Experimental results

- BeO (ceramic, 99.5% BeO): Young's modulus (lab-measured) 303 GPa
- TiAl (polycrystal, stoichiometric binary, 298 K): Young's modulus (lab-measured) 176 GPa
- (Y2O3)0.995(ThO2)0.005 (ceramic, Y2O3 doped with 0.5 mol% ThO2): Young's modulus (lab-measured) 174 GPa
- MgAl2O4 (polycrystal, cubic, polycrystal average from single-crystal data, 293 K): Young's modulus (lab-measured) 271 GPa
- SiO2 (amorphous, film, thermal dry growth): Young's modulus (lab-measured) 69 GPa
- Cr3C2 (rhombic): Young's modulus (lab-measured) 380 GPa
- Ag: Young's modulus (lab-measured) 83 GPa
- SiC0.59N0.94 (amorphous, polymer-derived, 293 K): Young's modulus (lab-measured) 121 GPa